Experimental results

When Cs2AgF4 (2D ferromagnetic coupling) is measured, the magnetic order is ferromagnetic.
Researchers measured Fe3O4 (magnetite, spinel) and found that its magnetic order is ferrimagnetic.
Researchers measured ErRh4B4 (reentrant superconductor, normal state at lowest temperature) and found that its magnetic order is ferromagnetic.
Researchers measured Mn1.88Cr0.12Sb (low-temperature phase, first-order change to ferrimagnetic on heating) and found that its magnetic order is antiferromagnetic.
Researchers measured U2N2S (P-3m1) and found that its magnetic order is antiferromagnetic.
Researchers measured Fe3.2In0.8N (γ'-Fe4N type) and found that its magnetic order is ferromagnetic.
Researchers measured Fe2O3 (α (haematite), weak ferromagnetic near 300 K) and found that its magnetic order is antiferromagnetic.
When Cr (Im-3m, bcc, incommensurate spin-density wave) is measured, the magnetic order is antiferromagnetic.